Experimental results

Si (mid-infrared) | experimental | refractive index 3.4